Ta₃Al is metallic, so its bandgap is 0 eV. Ta₅Si₃ is a metal (Eg = 0 eV).